Cu3AsS4
Band-gap energy: 1.24 eV

CuNb3O8
Band-gap energy: 1.3 eV